When Yb2SiO5 is measured, the Vickers hardness is 6.4 GPa.
When Al2O3 (ceramic, α, hot isostatically pressed, >99.9% dense, 0.5 um grains, 0.03 wt% MgO) is measured, the Vickers hardness is 20 GPa.
Researchers measured KNO3 and found that its Vickers hardness is 0.265 GPa.
Researchers measured Nb4AlC3 (P63/mmc, ceramic, Ti4AlN3 type, load-independent value above 50 N) and found that its Vickers hardness is 2.6 GPa.
When MoC is measured, the Vickers hardness is 12.1 GPa.
When Y2O3 (ceramic, 98% dense, spark plasma sintered at 1373 K, annealed) is measured, the Vickers hardness is 8.3 GPa.
When Pt (polycrystal, 99.99% pure, vacuum annealed 3 h at 1580 K, 293 K) is measured, the Vickers hardness is 0.56 GPa.
When Ti (P63/mmc, hcp) is measured, the Vickers hardness is 0.97 GPa.
When TaC (Fm-3m, B1 (NaCl), MC_x) is measured, the Vickers hardness is 16.7 GPa.
Researchers measured ZrSiO4 (zircon, approximate, 298 K) and found that its Vickers hardness is 15 GPa.
When Al2O3 (ceramic, >99% dense, spark plasma sintered) is measured, the Vickers hardness is 16.3 GPa.
Researchers measured Mg2Si and found that its Vickers hardness is 4.2 GPa.
When Nb4AlC3 (polycrystal, 413 MAX phase, 10 N load, 21 um grains) is measured, the Vickers hardness is 3.7 GPa.
Researchers measured TiB2 (ceramic, hot-pressed at 1800 C, >97% dense, 9.8 N load, 296 K) and found that its Vickers hardness is 26 GPa.
When MoB2 (P6/mmm, AlB2 type) is measured, the Vickers hardness is 12.55 GPa.
Researchers measured Ti2AlC (polycrystal, 211 MAX phase, 10 N load, 100-300 um grains) and found that its Vickers hardness is 5.5 GPa.
Researchers measured SiO2 (amorphous) and found that its Vickers hardness is 7.6 GPa.
When GaAs ((100) face, doped) is measured, the Vickers hardness is 7 GPa.
Researchers measured SiC (ceramic, 6H, hot-pressed SiC-N grade, minor sintering additives, about 0.6 wt% O, 298 K) and found that its Vickers hardness is 21.9 GPa.
Researchers measured TiSi2 and found that its Vickers hardness is 8.7 GPa.
Researchers measured BeO and found that its Vickers hardness is 13 GPa.
Researchers measured Al2O3 (R-3c, ceramic, α, purity >99.9 wt%, 500 g load, 298 K) and found that its Vickers hardness is 19.3 GPa.
Researchers measured MgAl2O4 (Fd-3m, polycrystal, spinel, 1 kgf load) and found that its Vickers hardness is 14.1 GPa.
Researchers measured TiB2 and found that its Vickers hardness is 33 GPa.